Experimental results

formula	diffusion prefactor D0 (measured) [cm²/s]
Si (furnace annealing, from heavily doped polysilicon layer, for P, along [111], 1173 to 1423 K)	0.054
Si3N4 (β, grain-boundary contribution not separated, for N, 1473 to 1683 K)	6800000